Laboratory data

compound	resistivity (experimental) [μΩ cm]
In (273 K)	8.19
Al (polycrystal, soft annealed conductor wire, 293 K)	2.8
YbNi4P2 (along c, 300 K)	60
Cu0.9025Zn0.0975 (0% cold work)	3.8